composition	monoclinic angle β (experimental) [°]
Cu10Bi12S23 (cuprobismutite)	101.18